Laboratory data

formula, source, Curie temperature [K]
NdFe4Sb12 (filled skutterudite), experimental, 13
Fe0.252Pd0.748, experimental, 523